Measured properties

## RbCl (3s1/2, for Cl)
Measured results
core-level binding energy: 16.3 eV

## Fe0.35Co0.35Ge0.30 (amorphous, film, 2p1/2, Fe3+ component, for Fe)
Measured results
core-level binding energy: 723.9 eV

## PrBa0.5Sr0.5Co2O5 (Pm-3m, cubic perovskite, 3d3/2; oxygen content 5+delta; one value for Ba-deficient series x=0-0.08, for Ba)
Measured results
core-level binding energy: 794.8 eV

## Pd (Pd 3d5/2, for Pd)
Measured results
core-level binding energy: 335.3 eV

## Tl (4s, for Tl)
Measured results
core-level binding energy: 846 eV

## Sm2O3 (3d5/2, for Sm)
Measured results
core-level binding energy: 1085.3 eV

## Bi2WO6 (powder, orthorhombic Aurivillius, 4f5/2, C-doped sample calcined at 500 C, for Bi)
Measured results
core-level binding energy: 163.95 eV

## Ce (5p, for Ce)
Measured results
core-level binding energy: 19 eV

## Cs (3d3/2, for Cs)
Measured results
core-level binding energy: 740.5 eV

## Yb (4d5/2, for Yb)
Measured results
core-level binding energy: 182.7 eV

## Ni (2p3/2, for Ni)
Measured results
core-level binding energy: 853 eV

## Al (2p, metal under native oxide, for Al)
Measured results
core-level binding energy: 72.7 eV